Values from experiment

By experiment, one obtains for B4C (ceramic, hot-pressed, porosity below 0.5%, 21.7 mass% C) a density of 2.5 g/cm³. Measurements on HgTe (298 K) yield a density of 8.1 g/cm³. By experiment, one obtains for N2 (solid, solid, low temperature) a density of 1 g/cm³. Measurements on K4Pb6(PO4)4(SO4)2 (hexagonal, directly measured, not X-ray) yield a density of 5.3 g/cm³. Measurements on Al2(UO2)3(PO4)2(OH)6(H2O)10 (phuralumite) yield a density of 3.5 g/cm³. Measurements on CaCuSi4O10 (P4/ncc, cuprorivaite, synthetic, from X-ray cell) yield a density of 3.1 g/cm³. Measurements on Cu4Zn8(TeO3)3(OH)18 (P6322, quetzalcoatlite, from X-ray cell) yield a density of 6.1 g/cm³. By experiment, one obtains for Cs8Mo30Se32 (R-3, X-ray density from lattice parameters) a density of 6.2 g/cm³.